Laboratory data

formula	hole mass (experimental) [m_e]
Ge (averaged mass, 4 K)	0.37
ZnTe (heavy holes, 300 K)	0.68
PbTe (Fm-3m, rock-salt, longitudinal)	0.3
Si (averaged value)	0.56
TlBr (cubic, polaron)	0.7
PbTe (Fm-3m, 8e+18 carriers per cm³, NaCl type, susceptibility mass, p-type, Drude fit, 77 K)	0.102
CoSb3 (4.1e+18 carriers per cm³, cyclotron mass, p-type)	0.15
CdGeAs2 (I-42d, chalcopyrite, 300 K)	0.3